## TiO2 (Pbca, brookite, Ti-O(IIc) bond, for Ti-O, 898 K)
Lab-measured results
bond length: 1.937 Å

## Na (P63/mmc, α, hcp, for Na-Na)
Lab-measured results
bond length: 3.77 Å

## Kr (Fm-3m, fcc, for Kr-Kr)
Lab-measured results
bond length: 4 Å

## CsCl (Fm-3m, NaCl type, high-temperature form, 6-coordinated Cs, for Cs-Cl, 742 K)
Lab-measured results
bond length: 3.54 Å

## La1.4Sr1.6Mn2O7 (polycrystal, in-plane Mn-O(3), for Mn-O, 298 K)
Lab-measured results
bond length: 1.937 Å

## Cs2Pt(CN)4(FHF)0.39 (intrachain Pt-Pt spacing, for Pt-Pt, along c)
Lab-measured results
bond length: 2.833 Å

## KF (for K-F, 298 K)
Lab-measured results
bond length: 2.674 Å

## LiH3(SeO3)2 (Pc, Se(1)-O(1), for Se-O, 298 K)
Lab-measured results
bond length: 1.76 Å